Reported measurements

As measured, KH2PO4 (maximum value, below Curie temperature) is found to have a spontaneous polarisation of 4.8 μC/cm².
As measured, K0.95Li0.05Ta0.49Nb0.51O3 (298 K) is found to have a spontaneous polarisation of 9 μC/cm².
As measured, LiTaO3 (R3c, near-stoichiometric composition, along c) is found to have a spontaneous polarisation of 55 μC/cm².
As measured, YMnO3 (film, hexagonal, epitaxial sputtered film on GaN, approximate, reduced from bulk) is found to have a spontaneous polarisation of 3 μC/cm².
As measured, Pb2KNb5O15 is found to have a spontaneous polarisation of 27 μC/cm².
As measured, KTiOAsO4 is found to have a spontaneous polarisation of 36 μC/cm².
Pb0.7Ca0.3Co0.02W0.02Ti0.96O3 (ceramic) was studied experimentally, and its spontaneous polarisation equals 42 μC/cm².
BaTiO3 (ceramic, approximate, depends on ceramic preparation) was studied experimentally, and its spontaneous polarisation equals 7 μC/cm².